Laboratory data

composition	saturation moment per atom (lab-measured) [μB]
CoPd	1.16
La2Fe14C (applied field up to 7 T, 4.2 K)	1.62
PuFe2 (Laves phase, approximate, from approach to saturation fit; 2.09 reached at 13 kOe, 5 K)	0.867
Dy0.48Er0.32Gd0.2Co2 (F-43m, polycrystal, cubic C15 superstructure, from 14 T data, not fully saturated, 4.2 K)	1.97
Fe2O3 (γ, 4.2 K)	0.472
Ni0.704Cu0.296 (in 25 kOe field)	0.28
UNi2 (P63/mmc, hexagonal Laves)	0.0433
Zn0.5Fe2.5O4 (Fd-3m, spinel)	0.829